{"formula": "CdI2 (α (C6))", "source": "experimental", "density [g/cm³]": 5.67}
{"formula": "SrCO3", "source": "experimental", "density [g/cm³]": 3.74}
{"formula": "CaCO3 (R-3c, calcite, specific gravity of matching liquid)", "source": "experimental", "density [g/cm³]": 2.71}
{"formula": "Mg (polycrystal, extruded powder compact, 0.08% porosity, 98.5% purity)", "source": "experimental", "density [g/cm³]": 1.7387}
{"formula": "KGaF0.7(OH)0.3PO4 (orthorhombic, calculated from cell, OH content approximate)", "source": "experimental", "density [g/cm³]": 3.54}
{"formula": "ZnSeO3(H2O)2 (P21/c, monoclinic)", "source": "experimental", "density [g/cm³]": 3.52}
{"formula": "U(MoO4)2(OH)2(H2O)2 (iriginite)", "source": "experimental", "density [g/cm³]": 3.84}
{"formula": "As (R-3m, native arsenic, A7 rhombohedral, calculated from X-ray cell)", "source": "experimental", "density [g/cm³]": 5.778}
{"formula": "MgO (200 K)", "source": "experimental", "density [g/cm³]": 3.597}
{"formula": "TiC (Fm-3m, NaCl type)", "source": "experimental", "density [g/cm³]": 4.938}
{"formula": "Zn3Pb2Te2P2O14 (monoclinic)", "source": "experimental", "density [g/cm³]": 6.003}
{"formula": "Na3AsO4(H2O)12 (given as specific gravity)", "source": "experimental", "density [g/cm³]": 1.759}
{"formula": "Na0.3CrS2(H2O) (schöllhornite, measured specific gravity, synthetic)", "source": "experimental", "density [g/cm³]": 2.7}
{"formula": "SiO2 (high-temperature quartz, high-temperature form)", "source": "experimental", "density [g/cm³]": 2.52}
{"formula": "U (initial density of shock-wave sample)", "source": "experimental", "density [g/cm³]": 18.9}
{"formula": "Au (commercially accepted value, 273 K)", "source": "experimental", "density [g/cm³]": 19.32}
{"formula": "PtAs2 (Pa-3, sperrylite, natural crystal)", "source": "experimental", "density [g/cm³]": 10.58}
{"formula": "SnSO4 (Pnma)", "source": "experimental", "density [g/cm³]": 4.15}
{"formula": "WBe2", "source": "experimental", "density [g/cm³]": 10.744}
{"formula": "ZnSO3(H2O)2 (P21/c, monoclinic)", "source": "experimental", "density [g/cm³]": 2.94}
{"formula": "As2S3 (P21/c, orpiment, calculated from unit cell)", "source": "experimental", "density [g/cm³]": 3.52}
{"formula": "FeCr2O4 (chromite, specific gravity)", "source": "experimental", "density [g/cm³]": 4.88}
{"formula": "U4Ga20Ni11 (C2/m, monoclinic, variant of Ho4Ga21Ni10 type)", "source": "experimental", "density [g/cm³]": 9.26}
{"formula": "SiO2 (low cristobalite, tetragonal)", "source": "experimental", "density [g/cm³]": 2.32}
{"formula": "KNO3 (Pnma, niter, aragonite type, 299 K)", "source": "experimental", "density [g/cm³]": 2.105}
{"formula": "Pu (α (simple monoclinic), 298.2 K)", "source": "experimental", "density [g/cm³]": 19.737}
{"formula": "NaMg3Al6(BO3)3Si6O18(OH)4 (dravite)", "source": "experimental", "density [g/cm³]": 3.05}
{"formula": "NaNH4HPO4(H2O)4", "source": "experimental", "density [g/cm³]": 1.55}
{"formula": "Ag2.7Sr6Sn4.3S16 (cubic, calculated from X-ray cell)", "source": "experimental", "density [g/cm³]": 4.127}
{"formula": "Ge0.3Na0.7Sb0.7Te1.7 (cubic, X-ray density, metastable, quenched)", "source": "experimental", "density [g/cm³]": 5.42}
{"formula": "PbMoO4", "source": "experimental", "density [g/cm³]": 6.95}
{"formula": "LuB2 (AlB2 type, calculated from lattice constants)", "source": "experimental", "density [g/cm³]": 9.76}